Experimental results

[experimental] PbO (at 670.8 nm, litharge, in the basal plane): refractive index = 2.67
[experimental] Ni (Fm-3m, at 589 nm, fcc): refractive index = 1.79
[experimental] Na3Mn5Si8O24 (C2/m, at 589 nm, ungarettiite, greatest principal value): refractive index = 1.8
[experimental] CeO2 (at 600 nm): refractive index = 2.464
[experimental] ZnS (at 10000 nm): refractive index = 2.2007
[experimental] KAl3Si3O10(OH)2 (at 589 nm, muscovite, greatest principal value): refractive index = 1.6058
[experimental] Ag (film, at 2000 nm, chemically deposited): refractive index = 0.68
[experimental] ZnS (at 625 nm, uniaxial crystal, along c): refractive index = 2.358
[experimental] KCl (at 61.08 nm): refractive index = 0.926
[experimental] AgI (infrared): refractive index = 2.1
[experimental] CaB6O10(H2O)5 (at 589 nm, gowerite, least principal value): refractive index = 1.484
[experimental] Si (at 1550 nm, 500 K): refractive index = 3.5183
[experimental] NaBePO4 (at 535 nm, beryllonite, least principal value): refractive index = 1.5544
[experimental] FeAsO4(H2O)2 (Pbca, at 589 nm, scorodite, least principal value): refractive index = 1.784
[experimental] MnAl2O4 (Fd-3m, at 589 nm, spinel): refractive index = 1.848
[experimental] Bi4Ge3O12 (cubic): refractive index = 2.15